Values from experiment

[measured] CuInS2 (magnitude; inverted order, Gamma7 above Gamma6, 77 K): spin-orbit splitting of the valence band = 15 meV
[measured] CuCl (approximate; inverted order, Γ7 above Γ8): spin-orbit splitting of the valence band = -60 meV
[measured] GaN (F-43m, zinc blende): spin-orbit splitting of the valence band = 17 meV